Experimental results

Experiment gives Pu (α, 293 K) a resistivity of 145.8 μΩ cm.

Experiments find that Pd (polycrystal, 273.2 K) has a resistivity of 10 μΩ cm.

Experiments find that Sb (along a, 298 K) has a resistivity of 42.6 μΩ cm.

Experiment gives W (1773 K) a resistivity of 52 μΩ cm.

Experiment gives Co (ideal, residual resistivity subtracted, 295 K) a resistivity of 5.8 μΩ cm.

Experiments find that Cu0.796Pd0.204 (70 wt% Cu, 300 K) has a resistivity of 17.06 μΩ cm.

Experiments find that Cu0.7059Zn0.2941 (300 K) has a resistivity of 6.15 μΩ cm.

Experiment gives Sn (ideal, residual resistivity subtracted, 273 K) a resistivity of 10.1 μΩ cm.